Laboratory data

- B (β-rhombohedral): unit cell (experimental) c = 23.8 Å
- La0.33NbO3 (orthorhombically distorted perovskite): unit cell (experimental) a = 3.909 Å, b = 3.917 Å, c = 7.91 Å
- Bi1.46Y0.54O3 (Fm-3m, powder, δ, defect fluorite, 298 K): unit cell (experimental) a = 5.478 Å
- IrO2 (P42/mnm, C4 (rutile) type): unit cell (experimental) a = 4.5 Å, c = 3.15 Å